Reported measurements

| compound | melting point [°C], experimental |
|---|---|
| HSiBr3 | -73 |
| CoSi2 | 1326 |
| K3Sm(SO4)3 (incongruent) | 860 |
| Na2ZrO3 | 1180 |
| Ho (P63/mmc, hcp) | 1474 |
| CuBr | 484 |
| TaBr4 | 392 |
| Si2H6 | -131 |
| GeI4 (cubic) | 144 |
| Cu2Ga4Te7 (F-43m, sphalerite) | 874 |
| SrBr2 (tetragonal) | 657 |
| Cu (cubic) | 1083 |